Measured properties

Task: give the experimental result for Al (293 K).
Answer: density 2.6898 g/cm³

Q: What density has been measured for Fe0.8786Si0.1214 (6.5 wt% Si silicon steel)?
A: 7.48 g/cm³.

Task: give the experimental result for Ga (relative to water).
Answer: density 5.91 g/cm³

Q: What density has been measured for As (amorphous, black amorphous)?
A: 4.7 g/cm³.

Q: What density has been measured for YTaO4 (Nb-activated phosphor)?
A: 7.5 g/cm³.

Q: What density has been measured for NH4MnO4 (283 K)?
A: 2.208 g/cm³.

Q: What density has been measured for In2O3?
A: 7.179 g/cm³.

Q: What density has been measured for P (red phosphorus, type V, prepared at 575 C for 18 h)?
A: 2.37 g/cm³.

Q: What density has been measured for MgI2(H2O)6 (monoclinic)?
A: 2.353 g/cm³.

Q: What density has been measured for MgAl2O4?
A: 3.55 g/cm³.

Task: give the experimental result for Cu2.1Fe0.9SnSe4 (tetragonal, X-ray density).
Answer: density 5.6 g/cm³

Task: give the experimental result for Cu2O (cuprite, mineral, listed as specific gravity).
Answer: density 6.1 g/cm³

Q: What density has been measured for Cu3(IO3)6(H2O)2 (bellingerite)?
A: 4.872 g/cm³.

Q: What density has been measured for Sb (initial density of shock-test sample)?
A: 6.7 g/cm³.

Task: give the experimental result for Fe2O3 (given as specific gravity).
Answer: density 5.25 g/cm³

Q: What density has been measured for KHS?
A: 1.7 g/cm³.